Reported measurements

CuO (tenorite, 298 K) | measured | static permittivity 18
BaSO4 (barytes, along c) | measured | static permittivity 7.7
KH2PO4 (at 1 kHz, along c, 298 K) | measured | static permittivity 21
Al2O3 | measured | static permittivity 9.1
Ba4NdTiNb3O15 (ceramic, at 5.4 GHz) | measured | static permittivity 38
(NH4)2SO4 (along c, 213 K) | measured | static permittivity 8
Ca3ZnNb2O9 (ceramic, microwave) | measured | static permittivity 35
NH4H2PO4 (along a) | measured | static permittivity 58
Zn1.1Ti0.067Zr0.033Fe1.8O4 (α) | measured | static permittivity 43
BaTa2O6 (amorphous, film) | measured | static permittivity 22
Ba2NaNb5O15 (unclamped, along a) | measured | static permittivity 235
TlBr (Pm-3m, CsCl type, at 0.5-1 MHz) | measured | static permittivity 30